| compound | Debye temperature [K], measured |
|---|---|
| PbS (average over 20-260 K, calorimetric) | 220 |